Laboratory data

FeF2 (mean octahedral M-X distance, for Fe-F) by measurement -> bond length 2.1 Å
NaBrO3 (P213, no libration correction, for Br-O) by measurement -> bond length 1.6 Å